Experimental results

Researchers measured PtS (P42/mmc, polycrystal, tetragonal, B17, thermal gap, p-type) and found that its band gap is 0.64 eV.
Researchers measured Ru2Ge3 (P-4c2, tetragonal high-temperature phase, high-temperature phase, gap derived from resistivity, resistivity vs temperature) and found that its band gap is 0.34 eV.
When NiO (bulk, approximate value) is measured, the band gap is 4.0 eV.
Researchers measured SiO2 (α-quartz, approximate) and found that its band gap is 9.0 eV.
When Ga2O3 (C2/m, film, β, XPS O 1s energy loss) is measured, the band gap is 4.79 eV.
Researchers measured TlBr (Pm-3m, CsCl structure, indirect, X6+ to R6-, 4.2 K) and found that its band gap is 2.66 eV.
When ZnSe (direct, optical absorption, 80 K) is measured, the band gap is 2.81 eV.
Researchers measured SrTiO3 (Pm-3m, cubic perovskite) and found that its band gap is 3.25 eV.